Researchers measured Al2O3 (film, approximate value, thin film on Ge) and found that its static permittivity is 9.
Researchers measured Ba3La2Ti2Nb2O15 (at microwave frequency) and found that its static permittivity is 49.4.
Researchers measured Bi4V2O11 (combustion-synthesised material) and found that its static permittivity is 63.
Researchers measured KH2PO4 (free (constant stress), along c) and found that its static permittivity is 23.75.
When La0.21Na0.21Ca0.58Ti0.42Fe0.29Nb0.29O3 (ceramic, microwave frequency) is measured, the static permittivity is 59.
When BaGa0.4Fe11.6O19 (ceramic, M-type hexaferrite, 5.1% porous, sintered with 3 wt% Bi2O3) is measured, the static permittivity is 16.36.
Researchers measured TmFeO3 (real part, at submillimetre wavelengths (100-1000 GHz), near AF-mode AFMR, along b, 300 K) and found that its static permittivity is 22.2.
When Al2O3 (ruby, at 10 kHz, Cr-doped (ruby), along c, 293 K) is measured, the static permittivity is 11.28.
When SiO2 (amorphous, film, thermal oxide grown on SiC, approximate) is measured, the static permittivity is 3.51.
When SiO2 (amorphous, film, PE-CVD film) is measured, the static permittivity is 4.1.
Researchers measured BaMgF4 (neither constant stress nor constant strain, along c) and found that its static permittivity is 8.4.
Researchers measured Mg3B7O13Cl (boracite, at 500 kHz, along a, 298 K) and found that its static permittivity is 14.1.